Experimental results

- Si (substitutional, for Ni): defect level below the conduction band (measured) 0.4 eV
- Ge (double donor, negative-U 0/++ occupancy level E(2,0), per electron, for oxygen-related thermal donor TD-3): defect level below the conduction band (measured) 0.15 eV
- Si (electron-irradiated, for arsenic-related defect): defect level below the conduction band (measured) 0.48 eV
- Ga2O3 (β, acceptor, optical level, Sn-doped, approximate, for split Ga vacancy-interstitial complex): defect level below the conduction band (measured) 2 eV
- Si (deep acceptor, approximate value, irradiated n-type low-oxygen silicon, for phosphorus-vacancy pair): defect level below the conduction band (measured) 0.4 eV
- Ge (donor, rounded value, for As): defect level below the conduction band (measured) 0.01 eV
- GaAs (donor, for Se): defect level below the conduction band (measured) 0.00589 eV
- Si (interstitial site, one-electron state, for B): defect level below the conduction band (measured) 0.15 eV
- Si (acceptor, substitutional, for Ni): defect level below the conduction band (measured) 0.41 eV
- CdTe (donor, for Cd interstitial): defect level below the conduction band (measured) 0.015 eV
- Si (for vacancy-phosphorus pair): defect level below the conduction band (measured) 0.4 eV
- Si (acceptor level, approximate, for E-center (donor-vacancy pair)): defect level below the conduction band (measured) 0.4 eV
- Si (n-type, only after slow cooling, for Mn cluster): defect level below the conduction band (measured) 0.21 eV
- Si (n-type, for TiH3 complex): defect level below the conduction band (measured) 0.5 eV
- Si (for Pt): defect level below the conduction band (measured) 0.21 eV
- Si (for V-H complex): defect level below the conduction band (measured) 0.5 eV
- Si (level associated with singly negative charge state, seen when level is empty, n-type, for divacancy): defect level below the conduction band (measured) 0.4 eV
- Si (donor, thermal ionization energy, for Mg): defect level below the conduction band (measured) 0.108 eV
- Ge (double acceptor, -/2-, substitutional, apparent activation energy, for Co): defect level below the conduction band (measured) 0.325 eV
- GaP (F-43m, zincblende, isoelectronic trap, for N): defect level below the conduction band (measured) 0.008 eV
- C (film, diamond, donor, activation energy, for P): defect level below the conduction band (measured) 0.54 eV
- In0.53Ga0.47As (film, electron trap, apparent thermal activation energy, for Rh): defect level below the conduction band (measured) 0.38 eV
- GaAs (shallow donor, for Ge): defect level below the conduction band (measured) 0.006 eV
- Si (donor, for K): defect level below the conduction band (measured) 0.26 eV
- Ge (Fd-3m, diamond, donor, for P): defect level below the conduction band (measured) 0.013 eV
- GaAs (acceptor, Si on Ga site paired with interstitial O, approximate, for Si-O complex): defect level below the conduction band (measured) 0.2 eV
- Si (for dislocation): defect level below the conduction band (measured) 0.52 eV
- Si (electron trap, 1 MeV electron irradiated, for divacancy): defect level below the conduction band (measured) 0.41 eV
- Si (for Ru): defect level below the conduction band (measured) 0.45 eV
- Al0.5In0.5P (film, oxygen-related deep level, approximate, nearly independent of Al content, for O): defect level below the conduction band (measured) 0.9 eV
- Si (electron trap, quenched, for Ag): defect level below the conduction band (measured) 0.51 eV
- Si (acceptor, approximate, electron-irradiated lightly P-doped FZ Si, for phosphorus-vacancy pair (E-centre)): defect level below the conduction band (measured) 0.43 eV